compound, source, thermal conductivity [W/(m K)]
"KGd(WO4)2 (along b, 202 K)", experimental, 3.6
"Se (trigonal (point group 32), along c, 298 K)", experimental, 4.52
"Ni (99% purity, 773 K)", experimental, 54
"Si3N4 (ceramic, technical ceramic, density 3.2 g/cm3, 298 K)", experimental, 25